According to lab measurements, Cu0.706Zn0.294 (70% Cu, 30% Zn brass, 293 K) has a heat capacity of 24.4 J/(mol K).

According to lab measurements, Cd has a heat capacity of 24.47 J/(mol K).

According to lab measurements, Mo2C (hexagonal) has a heat capacity of 64.2 J/(mol K).

In the laboratory, MnO2 (293.8 K) shows a heat capacity of 56.61 J/(mol K).

According to lab measurements, BiNbO4 (298.15 K) has a heat capacity of 121.3 J/(mol K).

According to lab measurements, SiC (ceramic, alpha, sintered, 298 K) has a heat capacity of 26.8 J/(mol K).

According to lab measurements, Fe2SiO4 (298.15 K) has a heat capacity of 131.99 J/(mol K).

According to lab measurements, SiC (beta, CVD) has a heat capacity of 28 J/(mol K).